Measured properties

formula & method & linear thermal expansion coefficient [10⁻⁶/K] \\
\hline
Sn (I41/amd, polycrystal, β (b.c.t.), polycrystalline average from single-crystal data, 200 K) & experiment & 19.6 \\
KCl (473 K) & experiment & 41.9 \\
La(PO3)3 (amorphous) & experiment & 7.8 \\
CsI (303 to 348 K) & experiment & 54.9 \\
InAs & experiment & 4.4 \\
Ca (α, 293 to 373 K) & experiment & 25.2 \\
Mn3Zn0.6Ge0.4N (Pm-3m, ceramic, antiperovskite, average over 105 K wide negative-expansion range, 54 nm crystallites) & experiment & -13.5 \\
Bi (along c, 4 K) & experiment & 0.03 \\
NaClO3 (493 K) & experiment & 65.4 \\
YBa2Cu3O7 (along a, 293 K) & experiment & 7.4 \\
W (293 K) & experiment & 4.43 \\
Rh (373 K) & experiment & 8.5 \\
Au4V (ordered, annealed, 70 K) & experiment & 7.99 \\
SiO2 (quartz, 293 K) & experiment & 12.6 \\
Mo (>99% pure) & experiment & 4.9 \\
Gd2Zr2O7 (Fd-3m, pyrochlore) & experiment & 11.6 \\
VN (approximate, 294 to 1366 K) & experiment & 8.1 \\
Ti (polycrystal, commercial purity, 293 to 373 K) & experiment & 7.6 \\
BeO (ceramic, 99.5% pure, 298 to 1473 K) & experiment & 9.4 \\
Pu (α, monoclinic, 294 to 377 K) & experiment & 56 \\
KGd(WO4)2 (C2/c, along m (optical indicatrix axis)) & experiment & 11 \\
ZrO2 (ceramic, typical engineering ceramic, 293 to 673 K) & experiment & 10.2 \\
Fe3C (Pnma, polycrystal, cementite, average, paramagnetic state above Curie temperature) & experiment & 16.2 \\
Hg (R-3m, A10, in the basal plane, 153 K) & experiment & 37.5 \\
MgF2 (tetragonal, in the basal plane) & experiment & 8.5 \\
FeTe2 (along c, 300 K) & experiment & 3 \\
LiInS2 (along a, 293 K) & experiment & 9.1 \\
Al2O3 (ceramic, 573 K) & experiment & 6.5 \\
WSi2 (tetragonal, along c, 293 to 1073 K) & experiment & 9.7 \\
NaCl (rock salt, 223 to 473 K) & experiment & 44 \\
Ag2S (P21/c, acanthite, bulk, from relative elongation, 293 to 450 K) & experiment & 16.8 \\
Si (Fd-3m, diamond cubic, 1500 K) & experiment & 4.556 \\